Experimental results

MnGa2O4 (Fd-3m, spinel) by measurement -> magnetic order antiferromagnetic
Cu2MnIn (Heusler, ordered) by measurement -> magnetic order ferromagnetic
Co (Im-3m, film, bcc, metastable epitaxial phase) by measurement -> magnetic order ferromagnetic
Sr2CoMoO6 (B-site ordered perovskite) by measurement -> magnetic order antiferromagnetic
NiSO4 by measurement -> magnetic order antiferromagnetic
LiCrO2 (R-3m, ordered rock salt, 120° spin structure) by measurement -> magnetic order antiferromagnetic
NaMnF3 (orthorhombic perovskite, canted, weak ferromagnetic moment) by measurement -> magnetic order antiferromagnetic
Fe2O3 (R-3c, hematite, below Morin transition at 263 K; weakly ferromagnetic (canted) above) by measurement -> magnetic order antiferromagnetic